Measured properties

[experimental] Pr (bcc): melting point = 1208 K
[experimental] O2 (Pm-3n, γ): melting point = 54.4 K
[experimental] LaBr3 (Y(OH)3 type): melting point = 1061 K
[experimental] Cu2Se (cubic f.c.): melting point = 1386 K